Values from experiment

Measurements on Nb3Ge (Pm-3n, A15, tunnelling) yield an electron–phonon coupling constant of 1.55.